Measured properties

compound	activation energy of ionic conduction (measured) [eV]
Na2GeS3 (amorphous, melt-quenched glass, for Na)	0.51